Reported measurements

According to lab measurements, Al (0 K) has a unit cell of a = 4.03 Å.
According to lab measurements, Tc (P63/mmc, hcp) has a unit cell of c = 4.391 Å.
In the laboratory, Mn3O4 (I41/amd, hausmannite) shows a unit cell of a = 5.71 Å, c = 9.37 Å.
According to lab measurements, PdIn3 (D8_3) has a unit cell of a = 9.433 Å.
In the laboratory, Na12Al12Si12O48 (Pm-3m, zeolite A, anhydrous) shows a unit cell of a = 12.28 Å.
In the laboratory, LiZnP (F-43m, zincblende) shows a unit cell of a = 5.76 Å.
In the laboratory, Pb2Pd(SeO3)2Cl2 (monoclinic) shows a unit cell of a = 8.378 Å, b = 5.255 Å, c = 13.157 Å.
In the laboratory, Rb (bcc) shows a unit cell of a = 5.71 Å.
In the laboratory, ErMnO3 (orthorhombic, prepared at high pressure) shows a unit cell of a = 5.24 Å, b = 5.82 Å, c = 7.335 Å.
According to lab measurements, Gd (P63/mmc, hcp, 298 K) has a unit cell of a = 3.639 Å, c = 5.789 Å.
According to lab measurements, CaHPO4(H2O)2 has a unit cell of a = 5.812 Å, b = 15.18 Å, c = 6.239 Å.
In the laboratory, NpO2F2 (R-3m) shows a unit cell of a = 4.185 Å, c = 15.79 Å.
In the laboratory, LaVO3 (tetragonal, low-temperature phase, larger cell, 77 K) shows a unit cell of a = 7.868 Å, c = 7.738 Å.
In the laboratory, MgSnO3 (film, rhombohedral, spray-pyrolysed, 1:1 Mg:Sn precursor, annealed 500 °C) shows a unit cell of a = 5.252 Å, c = 13.754 Å.
In the laboratory, V (bcc) shows a unit cell of a = 3.03 Å.
According to lab measurements, HoAlO3 (orthorhombic, metastable phase) has a unit cell of a = 5.181 Å, b = 5.323 Å, c = 7.374 Å.
According to lab measurements, ThCl4 (I41/a, tetragonal) has a unit cell of a = 6.408 Å, c = 12.924 Å.
In the laboratory, (Na1.46La8.55)(SiO4)6(F0.9O0.11) (apatite, monoclinic, unique axis c) shows a unit cell of a = 9.678 Å, b = 9.682 Å, c = 7.136 Å.
According to lab measurements, PuO2 (cubic) has a unit cell of a = 5.397 Å.
According to lab measurements, Mg10SiBN9 (hexagonal, high-pressure phase) has a unit cell of a = 3.218 Å, c = 26.52 Å.
In the laboratory, Al3(OH)3(PO4)2(H2O)5 (wavellite) shows a unit cell of a = 9.62 Å, b = 17.34 Å, c = 6.99 Å.
In the laboratory, BaB2O4 (β) shows a unit cell of c = 12.726 Å.
According to lab measurements, YbFCl (P4/nmm, PbFCl type (matlockite)) has a unit cell of a = 3.94 Å, c = 6.825 Å.
According to lab measurements, Zr7O9F10 has a unit cell of a = 6.443 Å, b = 26.851 Å, c = 4.071 Å.